Measurements on Ti (Im-3m, β (bcc), high-temperature phase) yield a unit cell of a = 3.31 Å. By experiment, one obtains for Ag3Sb (dyscrasite) a unit cell of a = 4.82 Å, b = 5.22 Å, c = 2.99 Å. By experiment, one obtains for Ba10(AsO4)4(SO4)2S2 (P63/m, apatite) a unit cell of a = 10.53 Å, c = 7.74 Å. Measurements on Tc3P (I-4, tetragonal, Fe3P type) yield a unit cell of a = 9.57 Å, c = 4.74 Å. Measurements on Be2BO3(OH)(H2O) (P63, berborite-2H) yield a unit cell of a = 4.43 Å, c = 10.64 Å. By experiment, one obtains for MgSc (Pm-3m, CsCl type, 298 K) a unit cell of a = 3.6 Å. Measurements on Nb3As (P42/n, Ti3P type) yield a unit cell of a = 10.29 Å, c = 5.2 Å. By experiment, one obtains for CrF2 (monoclinic distorted rutile) a unit cell of c = 3.51 Å.